Experiment gives Zn a heat of fusion of 6.7 kJ/mol. Experiment gives Nb a heat of fusion of 27.5 kJ/mol. Experiment gives H2O (ice, ice, at 0 C) a heat of fusion of 6.008 kJ/mol. Experiments find that PuCl3 has a heat of fusion of 56 kJ/mol. Experiments find that K3PO4 has a heat of fusion of 37.2 kJ/mol. Experiment gives Co a heat of fusion of 16.2 kJ/mol. Experiment gives KMg3AlSi3O10F2 (fluorophlogopite) a heat of fusion of 308.8 kJ/mol. Experiments find that CaAl2Si2O8 (anorthite) has a heat of fusion of 133 kJ/mol.